By experiment, one obtains for Li a bulk plasmon energy of 6.6 eV.
Measurements on Al (peak of optically derived energy loss function) yield a bulk plasmon energy of 15 eV.